AuGa2 (relative to Au in Pt (197Au, 77 keV), for Au) by measurement -> isomer shift 4.33 mm/s
FeCo (Pm-3m, powder, ordered CsCl type, relative to natural Sn; dilute 119Sn impurity (1 at.% Sn) at Co site, for Sn, 298 K) by measurement -> isomer shift -0.18 mm/s
KMn0.99Fe0.01F4 (relative to iron metal, for Fe, 1.6 K) by measurement -> isomer shift 0.42 mm/s